With a bandgap of 1.65 eV, Cu2MgSn3S8 is a semiconductor.

For SnSe, $E_g$ = 0.9 eV.